Researchers measured NaAlSi2O6 (jadeite, monoclinic pyroxene, mean, up to 400 C) and found that its volume thermal expansion coefficient is 29 10⁻⁶/K.
When CaMgSi2O6 (diopside, 298 K) is measured, the volume thermal expansion coefficient is 33.2 10⁻⁶/K.
When PbBr2 (Pnma, C23, 273 to 323 K) is measured, the volume thermal expansion coefficient is 90 10⁻⁶/K.
Researchers measured Al (three times linear coefficient, 293 K) and found that its volume thermal expansion coefficient is 67.2 10⁻⁶/K.
When CaMg(CO3)2 (dolomite, 298 K) is measured, the volume thermal expansion coefficient is 27.54 10⁻⁶/K.
When K0.666Na0.328Ca0.006Al1.006Si2.994O8 (orthoclase, 300 K) is measured, the volume thermal expansion coefficient is 9.7 10⁻⁶/K.
Researchers measured CaCO3 (aragonite, 273 to 373 K) and found that its volume thermal expansion coefficient is 62 10⁻⁶/K.
Researchers measured MgCl2 (R-3m, chloromagnesite, 293 to 423 K) and found that its volume thermal expansion coefficient is 74 10⁻⁶/K.
When Tm2O3 (Ia-3, Mn2O3 type, 293 K) is measured, the volume thermal expansion coefficient is 19.9 10⁻⁶/K.
Researchers measured Al and found that its volume thermal expansion coefficient is 68 10⁻⁶/K.
Researchers measured Mg3Al2(SiO4)3 (garnet, 293 K) and found that its volume thermal expansion coefficient is 19 10⁻⁶/K.
Researchers measured S (orthorhombic, 298 K) and found that its volume thermal expansion coefficient is 180 10⁻⁶/K.
Researchers measured CaMoO4 (tetragonal, 298 K) and found that its volume thermal expansion coefficient is 26.9 10⁻⁶/K.
Researchers measured Pb (solid at melting point) and found that its volume thermal expansion coefficient is 120 10⁻⁶/K.
When MnO (350 K) is measured, the volume thermal expansion coefficient is 35.8 10⁻⁶/K.
Researchers measured Na2S2O3(H2O)5 (95 to 290 K) and found that its volume thermal expansion coefficient is 96 10⁻⁶/K.
When K0.835Na0.165AlSi3O8 (microcline, 300 K) is measured, the volume thermal expansion coefficient is 15.6 10⁻⁶/K.
When NaAlSi2O6 (jadeite, 297 to 1073 K) is measured, the volume thermal expansion coefficient is 24.7 10⁻⁶/K.
When LiBr (89 to 194 K) is measured, the volume thermal expansion coefficient is 118 10⁻⁶/K.
When ReO3 (cubic, 293 K) is measured, the volume thermal expansion coefficient is 5.1 10⁻⁶/K.
When BiI3 (mean over range, 79 to 194 K) is measured, the volume thermal expansion coefficient is 110 10⁻⁶/K.
When CaO (Fm-3m, NaCl type, 293 to 373 K) is measured, the volume thermal expansion coefficient is 28 10⁻⁶/K.
When CaCO3 (calcite, 323 to 333 K) is measured, the volume thermal expansion coefficient is 14.47 10⁻⁶/K.
When Sn is measured, the volume thermal expansion coefficient is 67 10⁻⁶/K.